Experimental results

[experimental] MnFe4(PO4)3(OH)5 (Cmcm, frondelite, calculated from X-ray cell): density = 3.55 g/cm³
[experimental] Na8RbGa3P6 (orthorhombic, 200 K): density = 2.58 g/cm³
[experimental] Cu46Zr42Al7Y5 (amorphous, bulk metallic glass): density = 7.23 g/cm³
[experimental] NaCa4(BO3)3 (Ama2, polycrystal, X-ray density): density = 3.056 g/cm³
[experimental] Bi2Mn4O10 (Pbam): density = 7.133 g/cm³
[experimental] Ho3Fe5O12 (Ia-3d, garnet): density = 6.76 g/cm³
[experimental] Ca2Mg14Al4(CO3)(OH)42(H2O)30 (wermlandite): density = 1.932 g/cm³
[experimental] Pd (Fm-3m, calculated from cell): density = 12.04 g/cm³
[experimental] SrFe12O19: density = 5.1 g/cm³
[experimental] Cs2LiLaBr6 (Ce-doped): density = 4.2 g/cm³
[experimental] TaTe2 (C2/m, monoclinic): density = 9.16 g/cm³
[experimental] Cs8Sn10O4S20(H2O)13 (monoclinic, directly measured density): density = 3.31 g/cm³